Researchers measured W (film, chemisorption, low coverage, for H2, 298 K) and found that its heat of adsorption is 45 kcal/mol. When Fe (zero-coverage limit, film or filament, for CO, 298 K) is measured, the heat of adsorption is 46 kcal/mol. When Ni (Fm-3m, (111) face, fcc, for H) is measured, the heat of adsorption is 63 kcal/mol. Researchers measured Ag (film, for CO, 194.5 to 209.5 K) and found that its heat of adsorption is 8.7 kcal/mol. Researchers measured W (for O2) and found that its heat of adsorption is 196 kcal/mol. Researchers measured Ti (film, initial value, falls with coverage, for O2, 298 K) and found that its heat of adsorption is 236 kcal/mol. When Mo (film, initial heat, evaporated metal film where possible, for H2) is measured, the heat of adsorption is 40 kcal/mol. When Ag ((111) face, for O) is measured, the heat of adsorption is 80 kcal/mol. When Ti (film, initial heat, dissociative chemisorption, for CO) is measured, the heat of adsorption is 155 kcal/mol. When C (graphite, isosteric, zero-coverage limit, for C2H4, 229.1 to 266.2 K) is measured, the heat of adsorption is 4.5 kcal/mol. Researchers measured Ni (powder, initial heat, powder from oxalate, for O2) and found that its heat of adsorption is 100 kcal/mol. Researchers measured Fe (film, evaporated film, initial heat at zero coverage, for H2, 298 K) and found that its heat of adsorption is 34 kcal/mol. Researchers measured W (for O) and found that its heat of adsorption is 97 kcal/mol. Researchers measured Fe ((100) face, for CO) and found that its heat of adsorption is 25 kcal/mol. When Ni (film, chemisorption, low coverage, for C2H4, 298 K) is measured, the heat of adsorption is 58 kcal/mol. When Ni ((100) face, β1, β2 states, for H2, 298 K) is measured, the heat of adsorption is 23 kcal/mol.